[experimental] TiO2 (P42/mnm, rutile): Vickers or Knoop hardness = 11 GPa
[experimental] Gd2O3 (Ia-3, cubic, Mn2O3 type): Vickers or Knoop hardness = 4.7 GPa